Reported measurements

According to lab measurements, Na3AlF6 (cryolite) has a melting point of 1285 K.